Measured properties

compound & method & band gap [eV] \\
\hline
B (β-rhombohedral) & experiment & 1.56 \\
CdS (hexagonal, direct, A valence band) & experiment & 2.4 \\
MnSi1.73 (approximate value, higher manganese silicide) & experiment & 0.7 \\
PbSe (direct, at L point) & experiment & 0.26 \\
K2Sn2S8 & experiment & 2.16 \\
Bi12SiO20 (I23, photocurrent excitation, 300 K) & experiment & 3.25 \\
AlAs (indirect, excitonic gap, photoluminescence, 77 K) & experiment & 2.22 \\
AlAs (indirect, valence top to X conduction level) & experiment & 2.2 \\
AlAs (F-43m, zincblende, indirect) & experiment & 2.12 \\
In2O3 & experiment & 2.98 \\
HgI2 (red tetragonal, 300 K) & experiment & 2.1 \\
InAs (298 K) & experiment & 0.35 \\
CdSiP2 (I-42d, chalcopyrite) & experiment & 2.3 \\
Se (amorphous, indirect) & experiment & 2.3 \\
Ar (solid, direct) & experiment & 14.2 \\
CoAs3 (Im-3, polycrystal, skutterudite, hot-pressed, resistivity) & experiment & 0.18 \\
BaTiO3 & experiment & 3.4 \\
GaAs (F-43m, zinc blende) & experiment & 1.52 \\
Rb2Sn4S9 (orthorhombic) & experiment & 2.65 \\
AlN (2H, 300 K) & experiment & 6.2 \\
Ag0.2In1.8Te2.8 (indirect, 298 K) & experiment & 0.95 \\
Ga0.28In0.72As0.60P0.40 & experiment & 1.0 \\
GaAs (zincblende, direct, 300 K) & experiment & 1.42 \\
Al2SiO5 (P-1, kyanite, normal-incidence specular reflectance, 300 K) & experiment & 9.4 \\